Laboratory data

## Ca2FeAl2Si3O12(OH) (epidote, ordered, 298 K)
Measured results
formation enthalpy: -6460 kJ/mol

## RbN3 (298 K)
Measured results
formation enthalpy: -0.42 kJ/mol

## NaN3 (298 K)
Measured results
formation enthalpy: 21.71 kJ/mol

## XeF4 (solid, 298 K)
Measured results
formation enthalpy: -252 kJ/mol